Values from experiment

Cu4Fe5S8 (haycockite) was studied experimentally, and its unit cell equals a = 10.705 Å, b = 10.734 Å, c = 31.63 Å.

As measured, VN (face-centred cubic) is found to have a unit cell of a = 4.13 Å.

CoO (F-43m, zinc blende) was studied experimentally, and its unit cell equals a = 4.544 Å.

As measured, VC (Fm-3m, NaCl type) is found to have a unit cell of a = 4.18 Å.

As measured, Co2(PO4)Cl is found to have a unit cell of a = 13.514 Å, b = 9.132 Å, c = 9.22 Å.

As measured, Nd(OH)2NO3(H2O) (powder) is found to have a unit cell of a = 20.996 Å, b = 3.875 Å, c = 6.282 Å.

As measured, CaAl2Si4O12(H2O)3 (laumontite (leonhardite), partially dehydrated, 12 H2O per cell) is found to have a unit cell of a = 14.71 Å, b = 13.09 Å, c = 7.46 Å.

As measured, Cu5Sn (Im-3m, β, bcc) is found to have a unit cell of a = 2.981 Å.

La6Al3.33S14 (Ce6Al3.33S14 type) was studied experimentally, and its unit cell equals a = 10.12 Å, c = 6.07 Å.

As measured, LaAl4 (I4/mmm, BaAl4 type) is found to have a unit cell of a = 4.431 Å, c = 10.23 Å.

As measured, MgZn2 (P63/mmc, C14, 298 K) is found to have a unit cell of a = 5.221 Å, c = 8.566 Å.

WOBr4 was studied experimentally, and its unit cell equals a = 8.96 Å, c = 3.93 Å.

As measured, Cu2CoGeSe4 (orthorhombic) is found to have a unit cell of b = 5.555 Å.

As measured, CoGe1.5Te1.5 (skutterudite, pseudocubic cell) is found to have a unit cell of a = 8.727 Å.

Na9Sm(Si2Se6)2 (monoclinic) was studied experimentally, and its unit cell equals a = 7.005 Å, b = 12.085 Å, c = 7.913 Å.

Cd2P2O7 was studied experimentally, and its unit cell equals a = 6.602 Å, b = 6.778 Å, c = 6.631 Å.

Ti5Sn3 (P63/mcm, D8_8) was studied experimentally, and its unit cell equals a = 8.04 Å, c = 5.45 Å.

As measured, FeOF (P42/mnm, rutile) is found to have a unit cell of c = 3.043 Å.

As measured, Ni2MnGa (Fm-3m, L2_1 Heusler, austenite, above martensitic transformation, approximate) is found to have a unit cell of a = 5.82 Å.

Li(Ni0.333Co0.333Mn0.333)O2 (powder, cathode from discharged cell, before storage) was studied experimentally, and its unit cell equals a = 2.861 Å, c = 14.274 Å.

As measured, SmLa2S4 (I-43d, Th3P4 type) is found to have a unit cell of a = 8.747 Å.

As measured, Nd (P63/mmc, dhcp, 298 K) is found to have a unit cell of a = 3.659 Å, c = 11.799 Å.

As measured, BaPbO3 (perovskite type) is found to have a unit cell of a = 4.273 Å.

As measured, CdV2O4 (Fd-3m, spinel) is found to have a unit cell of a = 8.68 Å.